- Al (at 250 nm, fcc, 99.5% commercial purity): reflectance (experimental) 87 %
- Cu9S8 (at 640 nm, yarrowite, R1, lower-reflectance polarisation): reflectance (experimental) 4.33 %
- Pb2Ag3Sb3S8 (P21/c, at 580 nm, diaphorite, R2, polished section of natural mineral): reflectance (experimental) 39.8 %
- Fe2TiO4 (Fd-3m, at 650 nm, ulvöspinel, inverse spinel): reflectance (experimental) 19.1 %